Rb2O (Fm-3m, fluorite) | measured | unit cell a = 6.71 Å
Ca2SiO4 (β) | measured | unit cell a = 5.502 Å, b = 6.753 Å, c = 9.28 Å
Fe (Im-3m, δ, bcc, 1667 K) | measured | unit cell a = 2.941 Å
YNa3(P3O9)2(H2O)9 (R-3c) | measured | unit cell a = 30.93 Å, c = 12.904 Å
Bi0.8Nd0.2FeO3 (polycrystal, orthorhombic orthoferrite, 298 K) | measured | unit cell a = 5.43 Å, b = 5.59 Å, c = 7.9 Å
LiBaH3 (inverse perovskite) | measured | unit cell a = 4.023 Å
SiO2 (baddeleyite-type) | measured | unit cell a = 4.375 Å, b = 4.584 Å, c = 4.708 Å
Mg | measured | unit cell a = 3.2 Å, c = 5.2 Å